[experimental] Fe17Lu2 (P63/mmc, Ni17Th2 type): unit cell = a = 8.37 Å, c = 8.26 Å
[experimental] NpSi2 (tetragonal): unit cell = a = 3.96 Å, c = 13.67 Å
[experimental] Sr0.9Ce0.1MnO3 (Pm-3m, cubic perovskite, 350 K): unit cell = a = 3.82 Å
[experimental] FePt (P4/mmm, L1_0, face-centred tetragonal cell): unit cell = c = 3.73 Å
[experimental] O (cubic): unit cell = a = 6.84 Å
[experimental] Na2CaAl4Si6O20(H2O)7 (I-42d, gonnardite): unit cell = a = 13.21 Å, c = 6.62 Å
[experimental] Cu3(CO3)2(OH)2 (azurite): unit cell = a = 5.01 Å, b = 5.85 Å, c = 10.35 Å
[experimental] Fe9S8 (iron-pentlandite): unit cell = a = 10.5 Å
[experimental] Pb(Zn0.0667Nb0.1333Zr0.4Ti0.4)O3 (ceramic, tetragonal perovskite, 0.3 mol% Ni doped, coexisting rhombohedral phase): unit cell = a = 4.07 Å, c = 4.09 Å
[experimental] Ca2ZnBe(PO4)2(PO3OH)(H2O)4 (ehrleite): unit cell = a = 7.13 Å, b = 7.43 Å, c = 12.48 Å
[experimental] CeLiSn2 (powder, CeNiSi2 type): unit cell = a = 4.45 Å, b = 18.07 Å, c = 4.52 Å
[experimental] IrSe2 (orthorhombic): unit cell = a = 5.93 Å, b = 20.94 Å, c = 3.74 Å
[experimental] TaCr2 (P63/mmc, MgZn2 type (C14), quenched samples): unit cell = a = 4.93 Å, c = 8.08 Å
[experimental] Lu2Fe17N3: unit cell = a = 8.57 Å, c = 8.48 Å
[experimental] Fe2TiO5 (pseudobrookite): unit cell = a = 9.8 Å, b = 9.98 Å, c = 3.73 Å
[experimental] KCeF4 (KCeF4 type): unit cell = a = 6.29 Å, b = 3.8 Å, c = 15.6 Å